| Crystal | Bandgap (eV) |
|---|---|
| Cs2Au2I6 | 1.31 |
| thallium(I) iodide | 2.8 |